Values from experiment

composition & method & unit cell \\
\hline
Ca(B(OH)4)2 (frolovite) & experiment & a = 7.774 Å, b = 5.68 Å, c = 8.136 Å \\
La (Fm-3m, powder, fcc, minority phase in V-Fe-Ti-Cr-La alloy, 2 at% La, 298 K) & experiment & a = 5.294 Å \\
NaBi (P4/mmm, tetragonally distorted CsCl (AuCu type), CsCl-like cell, one formula unit) & experiment & a = 3.46 Å \\
Sm3InN (cubic) & experiment & a = 4.908 Å \\